composition & method & density [g/cm³] \\
\hline
Ce (288 to 298 K) & experiment & 6.9 \\
CdAl2S4 (I-4, defect chalcopyrite, 298 K) & experiment & 3 \\
Al10N8O3 (20H, calculated from X-ray cell) & experiment & 3.3 \\
B (thermally formed fibre) & experiment & 2.3 \\
CaSO4 (Tm-doped phosphor) & experiment & 3 \\
FeTe2 (Pnn2, marcasite, X-ray density) & experiment & 8.1 \\
Mg4Al10Si2O23 (sapphirine, monoclinic) & experiment & 3.5 \\
Cu2BaGeS4 (trigonal, directly measured, not X-ray) & experiment & 4.3 \\
SrTiO3 (cubic perovskite) & experiment & 5.1 \\
Zn(CN)2 & experiment & 1.9 \\
ICl3 & experiment & 3.1 \\
Mn2Si (288 K) & experiment & 6.2 \\